Measurements on CdS (film, buffer layer in solar cell, external quantum efficiency) yield an optical gap of 2.5 eV.

By experiment, one obtains for Fe2TiO5 (powder, heat treated at 1300 C, UV-Vis absorption cut-off) an optical gap of 1.77 eV.

By experiment, one obtains for SiC (amorphous, film, LPCVD film on fused quartz, unintentionally n-type, optical transmission) an optical gap of 3.5 eV.

Measurements on ZnS (absorption spectrum) yield an optical gap of 3.9 eV.

By experiment, one obtains for YH3 an optical gap of 2.8 eV.

By experiment, one obtains for V2O5 (film, sol-gel, sol synthesized at 55 °C, annealed 320 °C, Tauc plot) an optical gap of 2.66 eV.

Measurements on BN (P63/mmc, hexagonal, reflection) yield an optical gap of 5.8 eV.

By experiment, one obtains for ZnO (film, SILAR film annealed in vacuum, UV absorption) an optical gap of 3.26 eV.

By experiment, one obtains for Fe0.14ZrSe2 (film, direct; film contains minor FeSe and ZrO2, Tauc plot) an optical gap of 1.72 eV.

Measurements on TiO2 (I41/amd, powder, anatase, undoped, UV-Vis diffuse reflectance) yield an optical gap of 3.22 eV.

By experiment, one obtains for PbBi2Nb2O9 (Cmc21, Aurivillius perovskite, orthorhombic, UV-Vis diffuse reflectance) an optical gap of 2.88 eV.

By experiment, one obtains for Te (amorphous, absorption edge, optical absorption) an optical gap of 0.9 eV.

Measurements on MoO3 (film, deposited at O2 partial pressure 2.7e-4 mbar) yield an optical gap of 3.25 eV.

Measurements on Pb0.96Mg0.04Te (Fm-3m, rock salt, PbTe alloyed with 4% MgTe, at solubility limit, infrared absorption) yield an optical gap of 0.38 eV.

By experiment, one obtains for CdS0.27Te0.73 (film, direct, co-sputtered film, Tauc plot) an optical gap of 1.3 eV.

By experiment, one obtains for CdS (powder, cubic, diffuse reflectance) an optical gap of 2.4 eV.